Reported measurements

compound & method & static permittivity \\
\hline
BeO (beryllia substrate, microwave) & experiment & 6.6 \\
KF (300 K) & experiment & 5.514 \\
Al2O3 (ceramic, at 100 MHz, 96-99.5% alumina) & experiment & 9.6 \\
ZrO2 (film, cubic or tetragonal, approximate, ALD film on TiN) & experiment & 40 \\